Experimental results

[lab-measured] LaNiPO (1111-type): superconducting temperature = 3 K
[lab-measured] Ce3PtIn11: superconducting temperature = 0.32 K
[lab-measured] Al2Y (Fd-3m, C15 (Cu2Mg type)): superconducting temperature = 0.35 K
[lab-measured] Zr0.2Nb0.8 (bcc, approximate composition, highest of Zr-Nb binaries): superconducting temperature = 11 K
[lab-measured] Tl2Ba2CaCu2O8 (film, Tl-2212, on CeO2-buffered sapphire, thalliated at 730 C): superconducting temperature = 101 K
[lab-measured] Ba4C60 (bco): superconducting temperature = 6.7 K
[lab-measured] YBaSrCu3O7 (ceramic, orthorhombic distorted perovskite, onset; oxygen content 7-y, y not determined; sintered in O2): superconducting temperature = 89 K
[lab-measured] Nb (film, junction electrode film): superconducting temperature = 9 K